Experimental results

composition & method & unit cell \\
\hline
Na2CaMn7(PO4)6 (R-3, fillowite) & experiment & a = 15.3 Å, c = 43.5 Å \\
BiRh (P63/mmc, B8_1 (NiAs type)) & experiment & a = 4.094 Å, c = 5.663 Å \\